Measured properties

In the laboratory, CaF2 shows a Abbe number of 94.8.
In the laboratory, ZnSe (infrared Abbe number for 8-12 micron band) shows a Abbe number of 58.
In the laboratory, ZnS (F-43m, sphalerite) shows a Abbe number of 15.5.
According to lab measurements, NaCl (Fm-3m, rocksalt) has a Abbe number of 42.8.
According to lab measurements, ZnS (infrared, from indices at 8, 10 and 12 um) has a Abbe number of 22.7.
In the laboratory, NH4Al(SO4)2(H2O)12 (alum) shows a Abbe number of 58.3.
In the laboratory, CaF2 (fluorite, d line, F and C lines, 293 K) shows a Abbe number of 95.4.
According to lab measurements, MgF2 (least principal value) has a Abbe number of 108.
According to lab measurements, SiO2 (amorphous, oxidized SiCl4 silica (type IV)) has a Abbe number of 67.8.
In the laboratory, CaCO3 (R-3c, calcite, along c, 293 K) shows a Abbe number of 78.71.
According to lab measurements, MgO (for 3-5 um infrared band, not visible) has a Abbe number of 12.
According to lab measurements, Al2O3 (sapphire) has a Abbe number of 71.8.
In the laboratory, NaCl (infrared Abbe number for 8-12 micron band) shows a Abbe number of 19.
In the laboratory, GaAs (infrared, from indices at 8, 10 and 12 um) shows a Abbe number of 104.
According to lab measurements, NaAl(SO4)2(H2O)12 (alum) has a Abbe number of 57.8.
In the laboratory, ZnSe (8-12 um band, not visible) shows a Abbe number of 58.6.